YbFeO3 (Pnma, shortest of three Fe-O distances, for Fe-O) by measurement -> bond length 2 Å